- H2O (P63/mmc, ice Ih, isothermal, corrected from adiabatic data, 257 K): bulk modulus (lab-measured) 8.65 GPa